Laboratory data

According to lab measurements, MgWO4 (wolframite type) has a unit cell of a = 4.67 Å, b = 5.66 Å, c = 4.92 Å.
According to lab measurements, NH4HCO3 (teschemacherite) has a unit cell of a = 8.78 Å, b = 10.81 Å, c = 7.3 Å.
In the laboratory, Ni21Sb2B6 (Fm-3m, Cr23C6 type (tau)) shows a unit cell of a = 10.59 Å.
In the laboratory, Al5C3Si3N5 (P63mc, 2H, AlN-SiC solid solution, 62.5 mol% AlN) shows a unit cell of c = 5 Å.